When RbCl (300 K) is measured, the elastic constant C11 is 36 GPa.
When GaAs (300 K) is measured, the elastic constant C11 is 119 GPa.
When Ge (high purity, 273 K) is measured, the elastic constant C11 is 129 GPa.
When (ZrO2)0.919(Y2O3)0.081 (cubic) is measured, the elastic constant C11 is 402 GPa.